composition, source, Debye temperature [K]
"KCl (mean value fitted over temperature range, calorimetric, 23 to 550 K)", experimental, 230
"TiO2 (P42/mnm, rutile, calorimetric, 295 K)", experimental, 778